Laboratory data

Researchers measured KBr (200 g load) and found that its Knoop hardness is 7 kgf/mm².

When TiO2 (1273 K) is measured, the Knoop hardness is 200 kgf/mm².

Researchers measured InSb (25 g load, orientation-dependent) and found that its Knoop hardness is 220 kgf/mm².

Researchers measured Y2.97Nd0.03Al5O12 and found that its Knoop hardness is 1215 kgf/mm².

When SiO2 (amorphous, fused silica) is measured, the Knoop hardness is 685 kgf/mm².

Researchers measured TiC (grains in Al2O3-TiC composite, approximate) and found that its Knoop hardness is 2800 kgf/mm².

When CrB2 (hexagonal) is measured, the Knoop hardness is 2100 kgf/mm².

When SiC (ceramic, commercial armour ceramic, density 3.13 g/cm3) is measured, the Knoop hardness is 2800 kgf/mm².

When VC (approximate) is measured, the Knoop hardness is 2850 kgf/mm².

Researchers measured Te and found that its Knoop hardness is 18 kgf/mm².

When UO2 (100 g load, annealed, orientation average) is measured, the Knoop hardness is 662 kgf/mm².

Researchers measured WC (hexagonal) and found that its Knoop hardness is 2200 kgf/mm².

When Pt is measured, the Knoop hardness is 40 kgf/mm².

Researchers measured Al2SiO4F2 (topaz) and found that its Knoop hardness is 1250 kgf/mm².

Researchers measured SiC (alpha, abrasive grade, about 98% SiC) and found that its Knoop hardness is 2480 kgf/mm².

When BeO ((0001) face) is measured, the Knoop hardness is 1250 kgf/mm².